{"formula": "Mn2TeO6 (P42/mnm, powder, trirutile)", "source": "measured", "unit cell": "a = 4.608 Å, c = 9.114 Å"}
{"formula": "Eu3S4 (I-43d, Th3P4 type)", "source": "measured", "unit cell": "a = 8.534 Å"}
{"formula": "PrVO4 (tetragonal)", "source": "measured", "unit cell": "c = 6.423 Å"}
{"formula": "Cu2Pb2(SeO4)(SeO3)(OH)4 (schmiederite, monoclinic)", "source": "measured", "unit cell": "c = 9.35 Å"}
{"formula": "TbH2 (Fm-3m, β (fluorite), 300 K)", "source": "measured", "unit cell": "a = 5.248 Å"}
{"formula": "GeBi2Te4 (trigonal)", "source": "measured", "unit cell": "c = 41.27 Å"}
{"formula": "Ba(Zn0.33Nb0.67)O3 (Pm-3m, perovskite)", "source": "measured", "unit cell": "a = 4.094 Å"}
{"formula": "TbAu2In (Im-3m, alpha-Fe type)", "source": "measured", "unit cell": "a = 3.455 Å"}
{"formula": "SmRu4B4 (I41/acd, LuRu4B4 type)", "source": "measured", "unit cell": "a = 7.482 Å, c = 15.049 Å"}
{"formula": "NiAsS (pyrite type)", "source": "measured", "unit cell": "a = 5.68 Å"}
{"formula": "Al2O3 (δ, orthorhombic spinel superstructure)", "source": "measured", "unit cell": "a = 15.89 Å, b = 7.94 Å, c = 11.75 Å"}
{"formula": "TbPdGa2 (MgCuAl2 type)", "source": "measured", "unit cell": "a = 4.422 Å, b = 10.115 Å, c = 6.609 Å"}